When BaTiO3 (tetragonal, clamped (constant strain), along c, 296 K) is measured, the static permittivity is 56.